{"formula": "K2CrO4 (SOL-A, 298 K)", "source": "measured", "formation enthalpy [kcal/mol]": -331.2}
{"formula": "ReBr3 (298 K)", "source": "measured", "formation enthalpy [kcal/mol]": -39.3}
{"formula": "UO3 (298 K)", "source": "measured", "formation enthalpy [kcal/mol]": -294}
{"formula": "Fe2O3 (hematite, 298 K)", "source": "measured", "formation enthalpy [kcal/mol]": -196.31}
{"formula": "Li2O (298 K)", "source": "measured", "formation enthalpy [kcal/mol]": -142.9}
{"formula": "KH", "source": "measured", "formation enthalpy [kcal/mol]": -15.16}
{"formula": "PuH2 (298 K)", "source": "measured", "formation enthalpy [kcal/mol]": -37.4}
{"formula": "MoS3 (298 K)", "source": "measured", "formation enthalpy [kcal/mol]": -61.2}
{"formula": "Tl2S (298 K)", "source": "measured", "formation enthalpy [kcal/mol]": -22}
{"formula": "PH4Br (298 K)", "source": "measured", "formation enthalpy [kcal/mol]": -30.5}
{"formula": "KCl (Fm-3m, sylvite)", "source": "measured", "formation enthalpy [kcal/mol]": -104.3}
{"formula": "N2H4(HCl)2 (solid)", "source": "measured", "formation enthalpy [kcal/mol]": -90.3}
{"formula": "CaCO3 (Pnma, aragonite, 298 K)", "source": "measured", "formation enthalpy [kcal/mol]": -289.54}
{"formula": "Zn3N2 (Sc2O3 type, 298 K)", "source": "measured", "formation enthalpy [kcal/mol]": -5.3}
{"formula": "CaSiO3 (β, wollastonite, 298 K)", "source": "measured", "formation enthalpy [kcal/mol]": -378.6}
{"formula": "InCl3 (298 K)", "source": "measured", "formation enthalpy [kcal/mol]": -128.5}
{"formula": "CoCl2(H2O)1 (298.15 K)", "source": "measured", "formation enthalpy [kcal/mol]": -147}
{"formula": "NaBr", "source": "measured", "formation enthalpy [kcal/mol]": -90}
{"formula": "Ca3Al2O6(H2O)6 (298 K)", "source": "measured", "formation enthalpy [kcal/mol]": -1329}
{"formula": "PbO (α (red), 298 K)", "source": "measured", "formation enthalpy [kcal/mol]": -52.34}
{"formula": "Tl2O (298 K)", "source": "measured", "formation enthalpy [kcal/mol]": -40}
{"formula": "ZnO (fused)", "source": "measured", "formation enthalpy [kcal/mol]": -84}
{"formula": "CrB2 (P6/mmm, C32, hexagonal)", "source": "measured", "formation enthalpy [kcal/mol]": -31}
{"formula": "Na2SO4 (II, 298 K)", "source": "measured", "formation enthalpy [kcal/mol]": -330.9}